{"formula": "AgCd2GaS4 (incongruent)", "source": "measured", "melting point [°C]": 1011}
{"formula": "Na2O", "source": "measured", "melting point [°C]": 1132}
{"formula": "GeBi4Te7 (congruent)", "source": "measured", "melting point [°C]": 574}
{"formula": "SbBr2.1Cl0.9 (solid solution, melting minimum)", "source": "measured", "melting point [°C]": 54}
{"formula": "Pt (99.9% purity)", "source": "measured", "melting point [°C]": 1769}
{"formula": "CaAl12O19 (hexagonal, incongruent)", "source": "measured", "melting point [°C]": 1850}
{"formula": "FeO (rock salt)", "source": "measured", "melting point [°C]": 1377}
{"formula": "ZnSnP2 (I-42d, chalcopyrite)", "source": "measured", "melting point [°C]": 968}
{"formula": "FeTiO3 (ilmenite, natural mineral, slightly impure)", "source": "measured", "melting point [°C]": 1400}
{"formula": "Al (Fm-3m, fcc, 99.996% purity)", "source": "measured", "melting point [°C]": 660.24}
{"formula": "ReOF5 (triple point)", "source": "measured", "melting point [°C]": 40.8}
{"formula": "RbBa2Br5 (incongruent)", "source": "measured", "melting point [°C]": 629}